Band gap
- Cu2BaSnSeS3: 1.8 eV
- Cu3DyS3: 1.6 eV